Values from experiment

Q: What piezoelectric coefficient d11 has been measured for Sr3TaGa3Si2O14 (P321, langasite type, 298 K)?
A: 4.9 pC/N.

Task: give the experimental result for SiO2 (α-quartz).
Answer: piezoelectric coefficient d11 2.3 pC/N

Task: give the experimental result for SiO2 (α-quartz, 298 K).
Answer: piezoelectric coefficient d11 2.3 pC/N

Task: give the experimental result for SiO2 (α-quartz, 300 K).
Answer: piezoelectric coefficient d11 -2.3 pC/N

Task: give the experimental result for SiO2 (quartz, 0° X-cut, thickness mode).
Answer: piezoelectric coefficient d11 2.3 pC/N

Q: What piezoelectric coefficient d11 has been measured for GaPO4 (low-temperature form, point group 32, IEC 758 sign convention, 298 K)?
A: -4.5 pC/N.